Experiment gives InP (F-43m, zincblende, along [100]) a longitudinal speed of sound of 4.62 km/s.